Researchers measured Hf0.5Zr0.5O2 (film, 10 nm sputtered ferroelectric film, crystallized at 700 C, TaN electrodes) and found that its breakdown field is 4.1 MV/cm.

When Si3N4 (amorphous, film, high-temperature CVD, representative value) is measured, the breakdown field is 10 MV/cm.

Researchers measured AlN (ceramic, 298 K) and found that its breakdown field is 0.22 MV/cm.

Researchers measured NaCl (at 10600 nm, laser-induced, optical field) and found that its breakdown field is 1.9 MV/cm.